Reported measurements

According to lab measurements, Mg1.86Fe0.14SiO4 (olivine, along [101]) has a longitudinal speed of sound of 8.826 km/s.
In the laboratory, H2O (hexagonal, along [100], 257 K) shows a longitudinal speed of sound of 3.83 km/s.